Values from experiment

[measured] La2O3: formation enthalpy = -1795 kJ/mol
[measured] KMg3AlSi3O10F2 (298.15 K): formation enthalpy = -6392.9 kJ/mol
[measured] CuSO4 (298.15 K): formation enthalpy = -772.2 kJ/mol
[measured] Sm2O3 (C, 298 K): formation enthalpy = -1827.5 kJ/mol
[measured] FeCr2O4 (chromite, 298 K): formation enthalpy = -1458.6 kJ/mol
[measured] InI3 (298 K): formation enthalpy = -230 kJ/mol
[measured] VB2 (298 K): formation enthalpy = -203.76 kJ/mol
[measured] Al2O3 (298 K): formation enthalpy = -1665 kJ/mol
[measured] NiS (precipitated, 298 K): formation enthalpy = -74.4 kJ/mol
[measured] FeAl2O4 (298 K): formation enthalpy = -1995.3 kJ/mol
[measured] PbBr2 (orthorhombic, 298 K): formation enthalpy = -277.4 kJ/mol
[measured] InF3 (298 K): formation enthalpy = -1189.9 kJ/mol
[measured] Eu(OH)3 (298 K): formation enthalpy = -1332 kJ/mol
[measured] LiNO3 (298 K): formation enthalpy = -483.1 kJ/mol
[measured] SnSe (298 K): formation enthalpy = -92 kJ/mol
[measured] HgS (298.15 K): formation enthalpy = -53.6 kJ/mol
[measured] Mg5Al(AlSi3O10)(OH)8 (7-Å clinochlore, 298 K): formation enthalpy = -8842 kJ/mol
[measured] MnS2 (298 K): formation enthalpy = -223.8 kJ/mol
[measured] UO2.25 (β, 298.15 K): formation enthalpy = -1127.4 kJ/mol
[measured] Bi2O3 (298 K): formation enthalpy = -578 kJ/mol
[measured] CoP3 (Im-3, CoAs3 type, from red phosphorus): formation enthalpy = -217.6 kJ/mol
[measured] CaH2 (298 K): formation enthalpy = -187 kJ/mol
[measured] Fe2O3 (hematite, 298.15 K): formation enthalpy = -827.26 kJ/mol
[measured] KIO3 (298 K): formation enthalpy = -508.2 kJ/mol